Experimental results

## Cr (polycrystal, bcc)
Experimental results
transverse speed of sound: 3999 m/s

## Re (P63/mmc, hcp)
Experimental results
transverse speed of sound: 2930 m/s

## Au (approximate typical value, 298 K)
Experimental results
transverse speed of sound: 1200 m/s

## LiTaO3 (X-cut plate, thickness shear mode, along a)
Experimental results
transverse speed of sound: 4200 m/s